Measured properties

Experiment gives ErCl3 (monoclinic) a formation enthalpy of -958 kJ/mol.

Experiments find that Mo2S3 (from regression of equilibrium data, 298.15 K) has a formation enthalpy of -407.1 kJ/mol.

Experiments find that Al2O3 (298 K) has a formation enthalpy of -1678.2 kJ/mol.

Experiments find that InSe (298.15 K) has a formation enthalpy of -118 kJ/mol.

Experiments find that Co(NO3)2(H2O)4 (298 K) has a formation enthalpy of -1630.5 kJ/mol.

Experiments find that PbO2 has a formation enthalpy of -282.8 kJ/mol.

Experiments find that TeO2 (298 K) has a formation enthalpy of -322.4 kJ/mol.

Experiments find that WO2.90 (298 K) has a formation enthalpy of -818.94 kJ/mol.

Experiments find that P4O6 (phosphorus reference state is red, 298 K) has a formation enthalpy of -1593 kJ/mol.

Experiment gives Na4V2O7 (298 K) a formation enthalpy of -2934.7 kJ/mol.

Experiment gives CuO (298 K) a formation enthalpy of -155.6 kJ/mol.

Experiments find that Pt3O4 (298 K) has a formation enthalpy of -163 kJ/mol.

Experiment gives Ag2F (298.15 K) a formation enthalpy of -211 kJ/mol.

Experiment gives CdCu2 (P63/mmc, MgZn2 type (C14), 298 K) a formation enthalpy of -6.4 kJ/mol.

Experiments find that NH4NO3 (orthorhombic, 298 K) has a formation enthalpy of -365.4 kJ/mol.

Experiments find that WO3 (298.15 K) has a formation enthalpy of -842.91 kJ/mol.

Experiments find that Ag2PtCl6 (298 K) has a formation enthalpy of -528 kJ/mol.

Experiment gives CaAl2Si2O8 (triclinic, 298.15 K) a formation enthalpy of -4229.1 kJ/mol.

Experiments find that HgS has a formation enthalpy of -57.7 kJ/mol.

Experiment gives Mo2S3 (P21/m, monoclinic, 298 K) a formation enthalpy of -407.1 kJ/mol.

Experiments find that Sb2S3 (298 K) has a formation enthalpy of -138.4 kJ/mol.

Experiments find that ZnSO4 (298 K) has a formation enthalpy of -983 kJ/mol.

Experiment gives MnCl2 (298 K) a formation enthalpy of -482.4 kJ/mol.

Experiment gives SiO2 (C2/c, coesite, assessed from calorimetry and phase equilibria, 298 K) a formation enthalpy of -906.9 kJ/mol.

Experiments find that ZnO (zincite, 298 K) has a formation enthalpy of -350.7 kJ/mol.

Experiment gives Al2O3 (γ, 298 K) a formation enthalpy of -1665 kJ/mol.

Experiment gives Tm(NO3)3(H2O)4 (tetrahydrate) a formation enthalpy of -2425 kJ/mol.

Experiment gives NaAlSi2O6(H2O) (analcite, 298 K) a formation enthalpy of -3309.9 kJ/mol.

Experiments find that SiO2 (amorphous, approximate value) has a formation enthalpy of -906 kJ/mol.

Experiment gives MnSi (P213, B20, 298 K) a formation enthalpy of -58.8 kJ/mol.

Experiments find that CaF2 (298 K) has a formation enthalpy of -1221.3 kJ/mol.

Experiments find that CuS (298 K) has a formation enthalpy of -54 kJ/mol.